Values from experiment

- Yb2O3 (298 K): heat capacity (measured) 115.3 J/(mol K)
- Be (technically pure, 298 K): heat capacity (measured) 16.85 J/(mol K)
- Ni (273 K): heat capacity (measured) 25.3 J/(mol K)
- CaSO4 (298 K): heat capacity (measured) 97.5 J/(mol K)
- NaNO3 (273 K): heat capacity (measured) 85.4 J/(mol K)
- ZnBr2 (I41/acd, 298 K): heat capacity (measured) 65.1 J/(mol K)
- KClO3 (298 K): heat capacity (measured) 100.2 J/(mol K)
- KAlSi3O8 (microcline, triclinic, 298 K): heat capacity (measured) 202.4 J/(mol K)
- Ce (298 K): heat capacity (measured) 26 J/(mol K)
- CaO (298 K): heat capacity (measured) 42.82 J/(mol K)
- Ge (298.15 K): heat capacity (measured) 23.47 J/(mol K)
- Cu (specific heat relative to water = 1, historical 1819 measurement): heat capacity (measured) 25.2 J/(mol K)
- Fe: heat capacity (measured) 26.26 J/(mol K)
- Pt (298 K): heat capacity (measured) 25.93 J/(mol K)
- GeO2 (273 to 373 K): heat capacity (measured) 56.52 J/(mol K)
- Sn (β, mean over 0-100 C, 273 to 373 K): heat capacity (measured) 26.5 J/(mol K)
- Fe (α, 298 K): heat capacity (measured) 24.98 J/(mol K)
- As: heat capacity (measured) 24.6 J/(mol K)
- Th (298.15 K): heat capacity (measured) 29.14 J/(mol K)
- NbC0.83 (carbon-vacancy disordered state, 298.18 K): heat capacity (measured) 33.78 J/(mol K)
- B2O3 (273 K): heat capacity (measured) 58.01 J/(mol K)
- Tc (hexagonal): heat capacity (measured) 24.27 J/(mol K)
- Y2(SO4)3(H2O)8 (298 K): heat capacity (measured) 577 J/(mol K)
- Na2MoO4 (298 K): heat capacity (measured) 141.71 J/(mol K)